Band gap
- Pb₅Ge₃O₁₁: 3.2 eV
- KLaGeS₄: 3.4 eV